Experimental results

compound, source, melting point [°C]
Tl2S (tetragonal), lab-measured, 448
Pd0.453Ni0.547, lab-measured, 1240
Cu (99.9% purity), lab-measured, 1080
SrO, lab-measured, 2660
"P (white, cubic)", lab-measured, 44
KAg(NO3)2, lab-measured, 134
Na2SiO3, lab-measured, 1100
Al2O3 (whisker), lab-measured, 2040
V2C (orthorhombic), lab-measured, 2160
"Cu2CdSnS4 (tetragonal, incongruent (peritectic))", lab-measured, 905
Co5As2, lab-measured, 926
SbI3, lab-measured, 165
NH2OH (solid), lab-measured, 32
CaMoO4, lab-measured, 1440
"Mg2SiO4 (Pnma, forsterite, congruent)", lab-measured, 1890
"Si2F6 (under pressure, sublimes at 1 atm)", lab-measured, -19